| composition | zone-centre LO phonon [meV], measured |
|---|---|
| CuCl | 27 |
| InSb | 24 |
| CuCl (F-43m, zincblende, 4 K) | 26 |
| InP | 45 |
| GaN (Mg-doped, from phonon replica spacing, 18 K) | 91 |
| TlBr (from hot-exciton oscillation period, 1.8 K) | 14 |
| AlN (P63mc, wurtzite, 300 K) | 113 |
| GaAs (film, Ge-doped, low temperature) | 37 |